Values from experiment

- SmAl12O18N (hexagonal): unit cell (measured) a = 5.564 Å